Measured properties

[lab-measured] VN0.71 (93 to 300 K): linear thermal expansion coefficient = 6.02 10⁻⁶/K
[lab-measured] BN (ceramic, perpendicular to pressing direction, 2.08 g/cm3, contains 6% B2O3, 348 to 2273 K): linear thermal expansion coefficient = 2 10⁻⁶/K
[lab-measured] MoC: linear thermal expansion coefficient = 5.76 10⁻⁶/K
[lab-measured] Bi (rhombohedral): linear thermal expansion coefficient = 13.45 10⁻⁶/K
[lab-measured] Pd (mean from room temperature to an upper limit within 100-390 C): linear thermal expansion coefficient = 12 10⁻⁶/K
[lab-measured] MgO (ceramic, average): linear thermal expansion coefficient = 14 10⁻⁶/K
[lab-measured] La2Zr2O7 (Fd-3m, pyrochlore, approximate value): linear thermal expansion coefficient = 9 10⁻⁶/K
[lab-measured] Au: linear thermal expansion coefficient = 14.51 10⁻⁶/K
[lab-measured] GaSb (200 K): linear thermal expansion coefficient = 5.81 10⁻⁶/K
[lab-measured] La0.9Fe4Sb12 (Im-3, skutterudite, 100 to 300 K): linear thermal expansion coefficient = 11.7 10⁻⁶/K
[lab-measured] LiAlSi2O6 (β-spodumene): linear thermal expansion coefficient = -0.3 10⁻⁶/K
[lab-measured] Fe (commercially pure iron, 293 to 373 K): linear thermal expansion coefficient = 12.5 10⁻⁶/K
[lab-measured] Nb2N (hexagonal): linear thermal expansion coefficient = 3.3 10⁻⁶/K
[lab-measured] ZnSiP2 (I-42d, chalcopyrite, along a, 298 K): linear thermal expansion coefficient = 5.9 10⁻⁶/K
[lab-measured] CsBr (100 K): linear thermal expansion coefficient = 38.6 10⁻⁶/K
[lab-measured] Zn (hcp, along c, 293 K): linear thermal expansion coefficient = 61.5 10⁻⁶/K